Laboratory data

According to lab measurements, Ho (P63/mmc, hcp, 298 K) has a density of 8.797 g/cm³.